Reported measurements

formula	Pockels coefficient (measured) [pm/V]
LiNbO3 (r22, congruent composition)	6.1
Se (trigonal, r11)	2.5
KTiOAsO4 (orthorhombic, r23, unclamped)	21
NH4H2PO4 (at 633 nm, r41)	23